Researchers measured FeTiO3 (R-3, at 625 nm, ilmenite, mean over natural grains, unpolarised, in air) and found that its reflectance is 18.5 %.